Values from experiment

GaAs (film, 5.5e+17 carriers per cm³, p-type, Si- or Ge-doped, LPE layer, Hall) was studied experimentally, and its hole mobility equals 210 cm²/(V s). GaP (p-type layer, Zn-implanted 2e16 cm-2 at 150 keV, annealed 1000 C, Hall, 298 K) was studied experimentally, and its hole mobility equals 38 cm²/(V s). As measured, Si (Fd-3m, cubic diamond, drift, 298 K) is found to have a hole mobility of 475 cm²/(V s). GaAs was studied experimentally, and its hole mobility equals 350 cm²/(V s).